In the laboratory, Ge (diamond) shows a melting point of 1211.2 K.
According to lab measurements, AlSb has a melting point of 1323 K.
According to lab measurements, Ar (solid, triple point) has a melting point of 83.76 K.
In the laboratory, VO shows a melting point of 2062 K.
In the laboratory, La4Si3O12 shows a melting point of 2245 K.
In the laboratory, BeO (marked uncertain) shows a melting point of 2823 K.
According to lab measurements, TaC0.88 (Fm-3m, B1 (NaCl)) has a melting point of 4250 K.
According to lab measurements, NaNO3 (I) has a melting point of 579 K.
According to lab measurements, MoOCl3 (monoclinic) has a melting point of 570.15 K.
In the laboratory, RbBr shows a melting point of 955.15 K.
According to lab measurements, BeI2 has a melting point of 758 K.
According to lab measurements, Na2Si2O5 (orthorhombic) has a melting point of 1147 K.